Experimental results

AgInTe2 (I-42d, chalcopyrite) by measurement -> unit cell a = 6.419 Å, c = 12.58 Å
TiP2O7 (K6_1 type) by measurement -> unit cell a = 7.8 Å
LiNH4MoO4(H2O) by measurement -> unit cell a = 7.865 Å, b = 10.88 Å, c = 12.956 Å
ZrS (Fm-3m, NaCl type, at 1:1 composition, vacancies on both sublattices) by measurement -> unit cell a = 5.24 Å
Ag3SNO3 (P213, cubic) by measurement -> unit cell a = 7.929 Å
Na3MgBr(CO3)2 by measurement -> unit cell a = 14.2 Å
KNbO2F (perovskite) by measurement -> unit cell a = 4.01 Å
CrP (B31) by measurement -> unit cell a = 5.346 Å, b = 3.107 Å, c = 5.999 Å
Rh (Fm-3m, fcc, 298 K) by measurement -> unit cell a = 3.79 Å
Ti2Ni (Fd-3m, E9_3) by measurement -> unit cell a = 11.31 Å
Fe2VGa (Fm-3m, L2_1) by measurement -> unit cell a = 5.782 Å
Na2Pd3O4 (orthorhombic) by measurement -> unit cell a = 3.043 Å
Fe2TiO4 (Fd-3m, ulvöspinel) by measurement -> unit cell a = 8.47 Å
BaSe(S2O3)2(H2O)2 (orthorhombic) by measurement -> unit cell a = 4.98 Å, b = 10.36 Å
NaAl11O17 (β-alumina, nominal formula, actual material Na-rich) by measurement -> unit cell a = 5.59 Å, c = 22.53 Å
Cu2SnS3 (monoclinic, larger cell with c = 1991 pm) by measurement -> unit cell a = 6.64 Å, b = 11.53 Å